## Cu (oxygen-free copper, 99.9%)
Lab-measured results
shear modulus: 44 GPa

## Se (trigonal, isotropic value for single-crystal data)
Lab-measured results
shear modulus: 9.2 GPa